Experimental results

When CrSi2 (hexagonal) is measured, the melting point is 1475 °C.
When ZrN is measured, the melting point is 2985 °C.